Laboratory data

By experiment, one obtains for GdCo0.6Ni0.4 (I41/amd, MoB type) a unit cell of a = 3.939 Å, c = 21.12 Å. By experiment, one obtains for Fe (Im-3m, α (bcc), electrolytic iron) a unit cell of a = 2.861 Å. Measurements on DyP (Fm-3m, NaCl type) yield a unit cell of a = 5.653 Å. Measurements on BaAl12O19 (β-alumina) yield a unit cell of a = 5.551 Å, c = 22.67 Å. Measurements on TiF3 (R-3c, VF3 type) yield a unit cell of a = 5.426 Å, c = 13.634 Å. Measurements on Ca2Nb2O7 (orthorhombic layered perovskite) yield a unit cell of b = 5.501 Å, c = 7.692 Å. By experiment, one obtains for PrCl3(H2O)7 (pseudomonoclinic A-centred cell, Z=4, 298 K) a unit cell of a = 9 Å, b = 10.5 Å, c = 12.4 Å. By experiment, one obtains for Ca1.5Mn1.5Si3O9 (bustamite, triclinic) a unit cell of b = 7.16 Å, c = 6.87 Å. By experiment, one obtains for NaNbO2F2 (monoclinic) a unit cell of a = 8.063 Å, b = 5.405 Å, c = 7.626 Å. Measurements on Sr14AlSb11 (tetragonal, 130 K) yield a unit cell of a = 17.493 Å. Measurements on CuTeO3(H2O) (graemite) yield a unit cell of a = 6.805 Å, b = 25.613 Å, c = 5.78 Å. Measurements on Co(NH3)6I2 (J1_1 type) yield a unit cell of a = 10.93 Å. Measurements on NiMn (P4/mmm, CuAu type, face-centred tetragonal cell) yield a unit cell of a = 3.74 Å, c = 3.52 Å. By experiment, one obtains for Cs (Im-3m, bcc) a unit cell of a = 6.062 Å. Measurements on Co2CrAl (Heusler) yield a unit cell of a = 5.727 Å. Measurements on TaC (face-centred cubic) yield a unit cell of a = 4.445 Å.